YbNi4B (for Yb) by measurement -> effective paramagnetic moment 5 μB
EuCl2 (for Eu, 300 K) by measurement -> effective paramagnetic moment 7.9 μB
USn3 (for U) by measurement -> effective paramagnetic moment 2.5 μB
GdInCu4 (polycrystal, for Gd) by measurement -> effective paramagnetic moment 7.9 μB
Cr2O3(H2O)7 (for Cr, 100 to 350 K) by measurement -> effective paramagnetic moment 3.8 μB
SmBa2Cu3O7 (for Sm) by measurement -> effective paramagnetic moment 1.2 μB
Yb0.9Sc0.1CuAl (P-62m, Fe2P type, high-temperature Curie-Weiss fit, up to 1000 K, for Yb) by measurement -> effective paramagnetic moment 4.3 μB
Cs2NaYCl6 (Cf3+ dopant in diamagnetic host, for Cf, 2.2 to 14 K) by measurement -> effective paramagnetic moment 7.4 μB
MnSn2 (I4/mcm, C16 (CuAl2 type), for Mn) by measurement -> effective paramagnetic moment 3.8 μB
MnCl2(H2O)4 (for Mn) by measurement -> effective paramagnetic moment 5.9 μB
Fe0.996S (NiAs type, for Fe) by measurement -> effective paramagnetic moment 5.5 μB
Dy2O3 (body-centred cubic, for Dy) by measurement -> effective paramagnetic moment 10 μB